Reported measurements

Researchers measured P (black phosphorus, orthorhombic, to semimetallic rhombohedral structure, 298 K) and found that its transition pressure is 5.5 GPa.
When Mg (to bcc, 300 K) is measured, the transition pressure is 47 GPa.
When Fe (Im-3m, α, to ε, onset on increasing pressure, 543 K) is measured, the transition pressure is 8.7 GPa.
Researchers measured ZnO (P63mc, wurtzite, to rock salt) and found that its transition pressure is 8.7 GPa.
When Si (Fd-3m, diamond, to beta-tin structure, 298 K) is measured, the transition pressure is 11.3 GPa.
Researchers measured InP (F-43m, zincblende, to rock-salt (B1)) and found that its transition pressure is 10.9 GPa.
Researchers measured Si (γ (hP1, BiIn type), to δ, orthorhombic) and found that its transition pressure is 36 GPa.
When KBr (powder, low-pressure phase, to high-pressure phase, on compression, hydrostatic) is measured, the transition pressure is 2.12 GPa.
Researchers measured In (I4/mmm, tI2 (In type), to oF4, 298 K) and found that its transition pressure is 45 GPa.
Researchers measured Ti (P6/mmm, hP3, AlB2 type, to oC4-Ti, structure tentative, 298 K) and found that its transition pressure is 116 GPa.
Researchers measured Cs (II, to Cs III, 298 K) and found that its transition pressure is 4.17 GPa.
When KSCN (I, to phase II, 481.5 K) is measured, the transition pressure is 0.3923 GPa.
Researchers measured GeTe (α, rhombohedral, to cubic β-GeTe (rock salt), approximate, 300 K) and found that its transition pressure is 3.5 GPa.
When BaSe (metallization) is measured, the transition pressure is 61 GPa.
Researchers measured O2 (C2/m, α, to orthorhombic δ phase (Fmmm), low temperature, approximate) and found that its transition pressure is 3 GPa.
When ZnS (ZnS type, to NaCl or NiAs type (coordination 4 to 6)) is measured, the transition pressure is 15 GPa.